Measured properties

composition & method & standard entropy [J/(mol K)] \\
\hline
Fe3O4 (magnetite, 298.15 K) & experiment & 145.73 \\
TiS2 (CdI2 type, 298 K) & experiment & 78.4 \\
Ca3(PO4)2 (298 K) & experiment & 236 \\
Ni (Debye extrapolation below 15 K, 298 K) & experiment & 30 \\
Mn(OH)2 (amorphous, 298 K) & experiment & 99 \\
Cd (α, 298 K) & experiment & 51.46 \\
CaSe & experiment & 66.94 \\
Fe3Si & experiment & 103.76 \\
AlOCl (298 K) & experiment & 54.4 \\
SiO2 (α, 298 K) & experiment & 41.84 \\
SiC (α, hexagonal, 298 K) & experiment & 16.5 \\
Mg(OH)2 (hexagonal, 298 K) & experiment & 63.2 \\
Ag (298 K) & experiment & 42.73 \\
Ag2Se (298.15 K) & experiment & 150.7 \\
NaCa2Mg4Al(Al2Si6O22)(OH)2 (pargasite, 298.15 K) & experiment & 669.44 \\
Fe (298.15 K) & experiment & 27.78 \\